Table 5. Band gap of some solids
Material	Eg (eV)
BC₂N	2.0
Mo₂N	0